compound & method & density [kg/m³] \\
\hline
H2 (solid, normal hydrogen, 10 K) & experiment & 88.2 \\
Sc (polycrystal, 1000 K) & experiment & 2930 \\
Zn(NO3)2(H2O)6 (297 K) & experiment & 1937 \\
CaSiO3 (α) & experiment & 2905 \\
Pt0.442Rh0.558 (annealed, composition converted from wt%, 273.15 K) & experiment & 16630 \\
ICl3 (288 K) & experiment & 3177 \\
ZnMn3O7(H2O)3 (P-1, chalkophanite) & experiment & 3980 \\
Zn4Si2O7(OH)2(H2O) (Imm2, hemimorphite) & experiment & 3450 \\